Laboratory data

[experimental] CaAl2Si4O12(H2O)6 (S3_4): unit cell = a = 13.78 Å, c = 14.98 Å
[experimental] MoC (γ′, hexagonal): unit cell = a = 2.93 Å, c = 10.97 Å
[experimental] CuLaO2 (R-3m, delafossite): unit cell = a = 3.83 Å, c = 17.09 Å
[experimental] Fe8N (I4/mmm, tetragonal, metastable phase, also written Fe16N2): unit cell = a = 5.72 Å, c = 6.29 Å
[experimental] Ni12P5 (I4/m, LT, Ni12P5 type, annealed at 850 C): unit cell = c = 5.07 Å
[experimental] LiBi3O4I2 (LiBi3O4Cl2 type): unit cell = a = 3.95 Å, c = 13.22 Å
[experimental] HgMn (Pm-3m, CsCl type): unit cell = a = 3.32 Å
[experimental] Co(NH3)6(SeO4)I (K2PtCl6 type): unit cell = a = 10.79 Å